As measured, GaAs (F-43m, zincblende, parallel to [100], light holes, 10 K) is found to have a hole mass of 0.094 m_e. As measured, ZnSnAs2 (I-42d, chalcopyrite) is found to have a hole mass of 0.35 m_e. As measured, PbS (band edge, L valley, T <= 8 K, transverse) is found to have a hole mass of 0.075 m_e. As measured, GaAs (along [100], light holes, 298 K) is found to have a hole mass of 0.09 m_e. Ge (Fd-3m, diamond, averaged over directions, light holes) was studied experimentally, and its hole mass equals 0.04 m_e. GaAs (p-type, 5.4e16 to 7.7e19 holes per cm3) was studied experimentally, and its hole mass equals 0.35 m_e. As measured, ZnO (P63mc, wurtzite, A valence band, in the basal plane) is found to have a hole mass of 0.45 m_e. As measured, InSb (at liquid helium temperature, parabolic band analysis, light holes) is found to have a hole mass of 0.015 m_e. InP (F-43m, zincblende, split-off) was studied experimentally, and its hole mass equals 0.21 m_e. As measured, GaSb (B along [111], heavy holes) is found to have a hole mass of 0.36 m_e. GaAs (F-43m, zincblende, conductivity, 300 K) was studied experimentally, and its hole mass equals 0.57 m_e. PbS (Fm-3m, rock-salt, L-point valence band maximum, relative to <111>, longitudinal) was studied experimentally, and its hole mass equals 0.1 m_e. As measured, In2Te3 (α, 334 K) is found to have a hole mass of 1.2 m_e. CuCl (from exciton reduced and total masses) was studied experimentally, and its hole mass equals 1.8 m_e. As measured, GaN (hexagonal, 298 K) is found to have a hole mass of 0.6 m_e. As measured, GaP (cubic (Td), heavy holes) is found to have a hole mass of 0.6 m_e. AlSb (298 K) was studied experimentally, and its hole mass equals 0.5 m_e. As measured, ZnTe (approximate value, heavy holes, 45 to 65 K) is found to have a hole mass of 0.68 m_e. As measured, CdS is found to have a hole mass of 1.4 m_e. AlSb was studied experimentally, and its hole mass equals 0.9 m_e. As measured, SiC (α, weighted average) is found to have a hole mass of 1 m_e. Cu2O (Pn-3m, cuprite, after polaron correction, light holes) was studied experimentally, and its hole mass equals 0.56 m_e. ZnTe (F-43m, zincblende, heavy holes) was studied experimentally, and its hole mass equals 0.42 m_e. As measured, Pb0.83Sn0.17Te (Fm-3m, NaCl structure, L-point valley, band-edge mass, transverse) is found to have a hole mass of 0.014 m_e.